Experiments find that BaSm2S4 (Pnma, CaFe2O4 type) has a density of 4.98 g/cm³.
Experiments find that Mg7Si8O22(OH)2 (Pnma, anthophyllite) has a density of 2.93 g/cm³.
Experiments find that Ca2SiO4 (β) has a density of 3.3 g/cm³.
Experiments find that CsYSiS4 (orthorhombic, calculated from X-ray cell) has a density of 3.389 g/cm³.
Experiments find that Mg3Cr2Si3O12 (Ia-3d, knorringite, 298 K) has a density of 3.852 g/cm³.
Experiment gives C (graphite, approximate, rounded value) a density of 2.25 g/cm³.
Experiment gives AlPO4 (berlinite) a density of 2.64 g/cm³.
Experiments find that Ba(SCN)2(H2O)2 (291 K) has a density of 2.28 g/cm³.